| Material | Gap (eV) |
|---|---|
| LiB₃O₅ | 7.78 |
| BiOF | 3.6 |